Fe2(PO4)(OH) (P21/c, at 589 nm, wolfeite, natural crystal, minor Mn, middle principal value) was studied experimentally, and its refractive index equals 1.7.